Measured properties

compound	saturation magnetostriction (measured) [10⁻⁶]
FeCo (atomically ordered, along [100])	140
Ni78.8Co0.3Mn19.7 (polycrystal, slowly cooled, ordered, 90 K)	-0.5
Ni (along [100], 298 K)	-54
Ni83.3Co0.8Mn13.7 (polycrystal, quenched, disordered, 290 K)	-0.85
Ni94.4Co0.5Mo5.0 (polycrystal, 90 K)	-12
Ni70Co30 (approximate value, 298 K)	-20
Fe80B20 (amorphous, 298 K)	30
CuFe2O4 (polycrystal)	-15
Fe78Si6B8C8 (amorphous, melt-quenched ribbon, 298 K)	31
Ni0.720Fe0.280 (73 wt% Ni, annealed, along [111])	7
Ti0.56Fe2.44O4 (spinel, along [111], 290 K)	92
Fe (electromagnetic soft iron)	-7
Ni (polycrystal average)	-35
Fe81Al19 (polycrystal, as-cast)	44
Mn0.95Fe2.05O4 (spinel, along [111], 298 K)	5
Ni (along [100])	-66
Fe0.83Ga0.17 (polycrystal, zone-melted 10 mm rod, along rod axis, good <001> texture, 25 MPa compressive prestress, approximate)	285
MnFe2O4 (spinel, along [100])	-35
Co (P63/mmc, polycrystal, hcp, 298 K)	-71
Fe0.966Mo0.034 (along [100], 293 K)	33
Ni1.1Fe1.9O4 (along [100], 298 K)	-42
Fe0.512Ni0.488 (polycrystal, 293 K)	24
Fe3O4 (magnetite, along [100], 298 K)	-20
CuFe2O4 (spinel, along [111])	4.7
Fe (polycrystal, alpha)	-7
Fe85Ga15 (polycrystal, <001>-textured rod, along rod axis, maximum over compressive prestress, grown at 22.5 mm/h)	196
Fe0.81Al0.19 (polycrystal, longitudinal)	60
Y3Fe4.25Al0.75O12 (garnet, along [100], 77 K)	-2.2
Fe81.6Ga18.4 (polycrystal, strongly eta-textured rod, magnetic-field-annealed, strain from demagnetised state, zero stress, along rod axis)	286
Fe (relative to demagnetized state, along [111])	-13
Ni (polycrystal, semi-hard, annealed at 600 C in H2, purity above 98%)	-35
Fe3O4 (Fd-3m, inverse spinel, along [110], 298 K)	60